formula	reflectance (experimental) [%]
Cd (at 1060 nm, cast)	70.8
NiSbS (at 546 nm, ullmannite)	47.3
HgS (at 370 nm, cinnabar, mean over grains, unpolarised light, polished ore section)	32.1
BaSO4 (at 22000 nm, baryte, along a)	6.03
Be (polycrystal, at 400 nm, hot moulded, bright polish, 0.19 um rms roughness, in vacuum, 298 K)	42.8
Pb4Bi6S13 (at 400 nm, cannizzarite, R1, lower of two polarisations, natural mineral)	49.2
NiTeSe (at 650 nm, kitkaite, along c)	60
FeAsS (at 625 nm, arsenopyrite, mean over grains, unpolarised, in air)	52
Co3S4 (Fd-3m, at 600 nm, linnaeite, mean value, unpolarised, in air)	48.1
C (P63/mmc, at 450 nm, graphite, along c)	7
LiNbO3 (at 1060 nm, one surface)	14.6
RuAsS (at 656 nm, ruarsite, natural mineral, polished section)	45.1
Ni (at 1000 nm)	74
PdBiTe (P213, at 700 nm, michenerite)	62.2
FeTe2 (Pnnm, at 640 nm, frohbergite, R2, higher of bireflectance pair)	55.4
CuS (P63/mmc, at 700 nm, covellite, maximum)	24
Fe2O3 (maghemite, white light (3050 K source), relative to pyrite 54.5%, 298 K)	25
FeSbS (P21/c, at 580 nm, gudmundite, R2, higher of two polarisations, natural mineral)	55
Ni (at 420 nm, derived from optical constants, 298 K)	53.8
Au (at 10000 nm, largest of several measurements, 300 K)	99.4
Pt (at 398.2 nm)	57.5
PtSn (P63/mmc, at 700 nm, niggliite, R2, higher of two polarisations, natural mineral)	66.7
SnO2 (P42/mnm, at 540 nm, cassiterite, minimum)	11
Te (at 400 nm)	49